Reported measurements

Sn (mean value from 0 C) was studied experimentally, and its heat capacity equals 27.8 J/(mol K). Mn (mean over 0-100 C, 273 to 373 K) was studied experimentally, and its heat capacity equals 28 J/(mol K). Se (gray, 298 K) was studied experimentally, and its heat capacity equals 25.363 J/(mol K). As measured, SiO2 (P42/mnm, stishovite, 298 K) is found to have a heat capacity of 42.16 J/(mol K). Mo (293 K) was studied experimentally, and its heat capacity equals 24.5 J/(mol K). CaCl2 (298 K) was studied experimentally, and its heat capacity equals 72.9 J/(mol K). PbSO4 (298.15 K) was studied experimentally, and its heat capacity equals 104.18 J/(mol K). NiSi (293 K) was studied experimentally, and its heat capacity equals 45.63 J/(mol K). As measured, B (300 K) is found to have a heat capacity of 11.97 J/(mol K). CaB4O7 (298 K) was studied experimentally, and its heat capacity equals 157.8 J/(mol K). Mg (P63/mmc, hcp, 300 K) was studied experimentally, and its heat capacity equals 24.86 J/(mol K). Os (293 to 373 K) was studied experimentally, and its heat capacity equals 24.9 J/(mol K). As measured, Sb (III, 298 K) is found to have a heat capacity of 25.23 J/(mol K). CdBr2 (298 K) was studied experimentally, and its heat capacity equals 76.65 J/(mol K). As measured, C (graphite, approximate, 293 K) is found to have a heat capacity of 8.53 J/(mol K). As measured, Tl3AsSe3 is found to have a heat capacity of 176 J/(mol K).